{"formula": "Fe2O3 (powder, hematite, against metallic iron; natural, in sedimentary rock, possibly Al/Ti substituted, for Fe, 78 K)", "source": "measured", "isomer shift [mm/s]": 0.48}
{"formula": "CuFeS2 (chalcopyrite, centre shift vs Fe, tetrahedral Fe3+, for Fe, 298 K)", "source": "measured", "isomer shift [mm/s]": 0.25}
{"formula": "EuSO4 (Pnma, BaSO4 type, against Eu2O3, 153Eu 103 keV, for Eu, 4.2 K)", "source": "measured", "isomer shift [mm/s]": 17.53}
{"formula": "Ba0.3Nd0.7CoO3 (pseudocubic, high-energy line, 57Co-doped sample as source, against 310 stainless steel, for Fe, 110 K)", "source": "measured", "isomer shift [mm/s]": 0.55}
{"formula": "FePO4 (tetrahedral Fe3+, relative to alpha-Fe, for Fe)", "source": "measured", "isomer shift [mm/s]": 0.31}
{"formula": "Na2Fe5Si8O22(OH)2 (riebeckite, relative to metallic Fe; Fe3+ at M2 site, for Fe, 298 K)", "source": "measured", "isomer shift [mm/s]": 0.38}
{"formula": "Eu0.07WO3 (relative to EuF3, for Eu, 80 K)", "source": "measured", "isomer shift [mm/s]": -0.07}
{"formula": "FeCl3 (against metallic iron, for Fe, 4.2 K)", "source": "measured", "isomer shift [mm/s]": 0.461}
{"formula": "YbCl3 (relative to YbAl2, anhydrous, for Yb, 4.2 K)", "source": "measured", "isomer shift [mm/s]": 0.11}
{"formula": "Ti2O3 (Fe2+ dopant in Ti2O3, relative to Fe foil, for Fe)", "source": "measured", "isomer shift [mm/s]": 1}
{"formula": "FeTiO3 (R-3, ilmenite, against metallic iron at room temperature; ilmenite in lunar rock, for Fe, 77 K)", "source": "measured", "isomer shift [mm/s]": 1.18}
{"formula": "FeNb0.4W0.6O4 (intermediate-valence Fe doublet, relative to Rh matrix, for Fe, 300 K)", "source": "measured", "isomer shift [mm/s]": 0.67}
{"formula": "FeOOH (α, relative to sodium nitroprusside (SNP), for Fe)", "source": "measured", "isomer shift [mm/s]": 0.7}
{"formula": "Fe5HO8(H2O)4 (ferrihydrite, centre shift vs Fe, octahedral Fe3+, distribution fit, for Fe, 298 K)", "source": "measured", "isomer shift [mm/s]": 0.35}
{"formula": "Na2TeO3 (relative to I-125 in Cu source, for Te)", "source": "measured", "isomer shift [mm/s]": 0.22}
{"formula": "Y(SrBa)Cu2.49Fe0.01(BO3)0.50O5.50 (P4/mmm, polycrystal, vs metallic Fe at RT; species A, fourfold planar Cu(1) site, for Fe, 298 K)", "source": "measured", "isomer shift [mm/s]": 0.096}
{"formula": "FeSO4(H2O)7 (against 310 stainless steel, for Fe, 298 K)", "source": "measured", "isomer shift [mm/s]": 1.4}
{"formula": "Ru(NH3)5(CO)Br2 (centre shift relative to Ru metal, for Ru, 4.2 K)", "source": "measured", "isomer shift [mm/s]": -0.54}
{"formula": "BaSnO3 (relative to Ni21Sn2B6 (Sn119) source, for Sn, 80 K)", "source": "measured", "isomer shift [mm/s]": -1.5}
{"formula": "ICN (129I resonance, relative to ZnTe source, for I, 80 K)", "source": "measured", "isomer shift [mm/s]": 1.19}
{"formula": "Zn0.7Mg0.15Fe0.15Al2O4 (spinel, centre shift vs Fe, tetrahedral Fe2+, 76% component, for Fe, 298 K)", "source": "measured", "isomer shift [mm/s]": 0.92}
{"formula": "Fe2(SO4)3 (monoclinic, relative to α-iron foil, Fe(2) site, for Fe, 4.2 K)", "source": "measured", "isomer shift [mm/s]": 0.61}
{"formula": "FeS2 (marcasite, centre shift vs Fe, octahedral Fe2+, for Fe, 298 K)", "source": "measured", "isomer shift [mm/s]": 0.27}
{"formula": "Cs2FeF5 (powder, relative to iron metal at room temperature, for Fe, 300 K)", "source": "measured", "isomer shift [mm/s]": 0.43}